Co2MnGa by measurement -> Curie temperature 694 K
ErFe10V2 by measurement -> Curie temperature 505 K
(Pd0.995Ag0.005)0.99Fe0.01 (polycrystal) by measurement -> Curie temperature 34.6 K
MnFe2O4 (spinel, ferrimagnetic ordering, listed as Néel temperature) by measurement -> Curie temperature 550 K
Fe2.83N (ε) by measurement -> Curie temperature 498 K
EuH2 (orthorhombic) by measurement -> Curie temperature 16 K
Cd0.8Mn2.2O4 by measurement -> Curie temperature 5 K
SrCoO3 (perovskite, approximate) by measurement -> Curie temperature 305 K